By experiment, one obtains for Cd (P63/mmc, hcp, self-diffusion, for Cd, along c) a diffusion prefactor D0 of 0.12 cm²/s.

By experiment, one obtains for Cd (hexagonal, for Cd, in the basal plane, 420 to 587 K) a diffusion prefactor D0 of 0.18 cm²/s.

Measurements on Ge (for Sb, 1073 to 1173 K) yield a diffusion prefactor D0 of 1.3 cm²/s.

Measurements on Fe (polycrystal, for Fe, 1073 to 1373 K) yield a diffusion prefactor D0 of 2.73 cm²/s.

By experiment, one obtains for Mo (for Mo, 2123 to 2623 K) a diffusion prefactor D0 of 0.1 cm²/s.

By experiment, one obtains for Y0.24Zr0.88O2.12 (Fm-3m, ceramic, cubic fluorite, sintered at 2200 C, for O) a diffusion prefactor D0 of 4.07e-05 cm²/s.

By experiment, one obtains for Si (doubly negative vacancy component, for P) a diffusion prefactor D0 of 44.2 cm²/s.

Measurements on Th (polycrystal, alpha, for U, 973 to 1153 K) yield a diffusion prefactor D0 of 2210 cm²/s.

Measurements on Fe (α, intragranular, 0.47% C, for C, 308 to 1073 K) yield a diffusion prefactor D0 of 0.02 cm²/s.

Measurements on Si (interstitial diffusion, p-type Si, for Cr, 1173 to 1523 K) yield a diffusion prefactor D0 of 0.01 cm²/s.

By experiment, one obtains for Cr0.477Ni0.523 (polycrystal, for Cr, 1223 to 1473 K) a diffusion prefactor D0 of 2.64 cm²/s.

Measurements on TiB (along whisker axis, for B) yield a diffusion prefactor D0 of 0.04376 cm²/s.

Measurements on MgO (for Ni, 2173 to 2723 K) yield a diffusion prefactor D0 of 0.014 cm²/s.

By experiment, one obtains for Cu (for Sb, 993 to 1288 K) a diffusion prefactor D0 of 0.61 cm²/s.

By experiment, one obtains for Ag0.983Sn0.017 (for Sn, 893 to 1073 K) a diffusion prefactor D0 of 0.125 cm²/s.

By experiment, one obtains for Si (for O) a diffusion prefactor D0 of 0.17 cm²/s.